Hg (tetragonal, low-temperature form obtained after applying pressure, 77 K) | experimental | density 14.77 g/cm³